formula	refractive index (measured)
Ge (mid-IR window material, rounded value)	4
CaCO3 (R-3c, calcite, ordinary ray, visible light, in the basal plane)	1.65
Au (at 58.4 nm)	1.07
K3Li2Nb5O15 (at 532 nm, tetragonal tungsten bronze, along c)	2.197